Measurements on Sr3Gd(PO4)3 (I-43d, powder, eulytite) yield a unit cell of a = 10.114 Å.
Measurements on FeSe (NiAs type) yield a unit cell of a = 3.644 Å, c = 5.97 Å.
Measurements on KAlSiO4 (P6322, kalsilite, hydrothermally synthesized) yield a unit cell of a = 5.16 Å, c = 8.703 Å.
Measurements on Ca5(AsO4)3Cl (P63/m, turneaureite, natural mineral with minor Mn, P, F) yield a unit cell of a = 9.81 Å, c = 6.868 Å.
By experiment, one obtains for Fe(H2AsO4)3(H2O)5 a unit cell of a = 15.25 Å, b = 19.6 Å, c = 4.72 Å.
By experiment, one obtains for Ba2Al4Si6O20(H2O)8 (P-421m, edingtonite) a unit cell of a = 9.581 Å, c = 6.526 Å.
Measurements on ErVB4 (YCrB4 type, 298 K) yield a unit cell of a = 5.961 Å.
Measurements on Ca0.65La0.35F2.35 (Fm-3m, fluorite) yield a unit cell of a = 5.645 Å.